Task: give the experimental result for Ti (Im-3m, β (bcc), high-temperature phase).
Answer: unit cell a = 3.33 Å

Task: give the experimental result for Zr0.87Ce0.13O2 (P42/nmc, ceramic, tetragonal, 298 K).
Answer: unit cell a = 3.636 Å, c = 5.238 Å

Q: What unit cell has been measured for WS2 (2H)?
A: a = 3.154 Å.

Q: What unit cell has been measured for Ba(Mn0.5Re0.5)O3 (Fm-3m, (NH4)3FeF6 type ordered perovskite)?
A: a = 8.18 Å.

Q: What unit cell has been measured for Sm2(SO4)3(H2O)8?
A: a = 13.43 Å.

Q: What unit cell has been measured for La2O3 (P-3m1, hexagonal La2O3 type)?
A: a = 3.93 Å, c = 6.12 Å.

Task: give the experimental result for Na2HP3O9 (triclinic).
Answer: unit cell a = 7.788 Å, b = 7.809 Å, c = 7.129 Å

Q: What unit cell has been measured for Te2Br?
A: a = 14.921 Å, b = 12.843 Å, c = 4.005 Å.